Measured properties

PbTiO3 (tetragonal perovskite, approximate, along a, 298 K) by measurement -> static permittivity 200
YbTiTaO6 (ceramic, at 6.2 GHz) by measurement -> static permittivity 19.3
LiIO3 (α, clamped, along c, 253 K) by measurement -> static permittivity 5.9
Bi0.5Pb0.5Gd0.05Fe0.45Ti0.5O3 (ceramic, tetragonal perovskite, at 10 kHz, 298 K) by measurement -> static permittivity 157.35
LaAlO3 (microwave frequency) by measurement -> static permittivity 23.4
ZnO (P63mc, wurtzite, in the basal plane) by measurement -> static permittivity 7.8
TlNO3 (at 0.5 MHz, 293 K) by measurement -> static permittivity 16.5
ZnO (in the basal plane) by measurement -> static permittivity 8.3